Values from experiment

Mn15Si26 (I-42d, shortest of several inequivalent distances, for Mn-Si) | lab-measured | bond length 2.3 Å
Pm (to 6 neighbours in adjacent layers, for Pm-Pm, 298 K) | lab-measured | bond length 3.6 Å
Bi2Pb2Te5 (P-3m1, film, Pb2Bi2Se5 type, for Pb-Te) | lab-measured | bond length 3.2 Å
TiF3 (mean distance, for Ti-F) | lab-measured | bond length 2 Å
K (Im-3m, bcc, for K-K, 300 K) | lab-measured | bond length 4.6 Å
Rb2Mo6Se6 (P63/m, Tl2Mo6Se6 type, shortest of the cation-chalcogen distances, for Rb-Se) | lab-measured | bond length 3.5 Å
Cr3Os (Pm-3n, A15, for Cr-Cr) | lab-measured | bond length 2.3 Å
Ti2O3 (R-3c, corundum type, shorter of two Ti-O distances, for Ti-O, 621 K) | lab-measured | bond length 2 Å